compound, source, activation energy of diffusion [kcal/mol]
Pd (for H), experimental, 5